As measured, RbBr (for Rb-Br) is found to have a bond length of 3.4 Å. As measured, CaMgSi2O6 (C2/c, diopside, to O2 site, for Ca-O) is found to have a bond length of 2.3 Å. Mn3Ga (I4/mmm, D0_22, 4d-2b sites, for Mn-Mn) was studied experimentally, and its bond length equals 2.6 Å. BAsO4 (I-4, for As-O) was studied experimentally, and its bond length equals 1.7 Å.